Laboratory data

As4S4 (amorphous, for As-S) | experimental | bond length 2.25 Å
PrBO3 (Pnma, λ, aragonite-type, average in BO3 groups, for B-O, 298 K) | experimental | bond length 1.372 Å